Values from experiment

composition	linear thermal expansion coefficient (experimental) [10⁻⁶/K]
Zn (polycrystal, textured rolled sheet, 0.65 mm thick, along transverse direction, 303 to 323 K)	14.1
CsZr2(PO4)3 (R-3c, rhombohedral, NaZr2(PO4)3 type, average linear coefficient, 293 to 1273 K)	0.4
NbC (Fm-3m, NaCl type, 298 to 773 K)	6.52
ZnSe (293 to 573 K)	8.5
Pu (δ′, 725 to 753 K)	-63
U (β, along c, 935 to 973 K)	4.7
Gd (hcp)	9.4
Nd0.85Fe4Sb12 (Im-3, skutterudite, 100 to 300 K)	12.5
TaC (293 to 1273 K)	6.6
GdB4 (293 to 1273 K)	7
ZnSe (cubic)	7.6
Si3N4 (β, 298 to 773 K)	1.47
Re (along c, 225 K)	3.52
Al2O3 (ceramic, corundum, sintered)	7.8
ZrV2O7 (Pa-3, ceramic, cubic 1x1x1, mean, above transition to negative expansion, 429 to 750 K)	-4.61
Cu (commercial-purity copper CA110, up to about 300 C)	17.7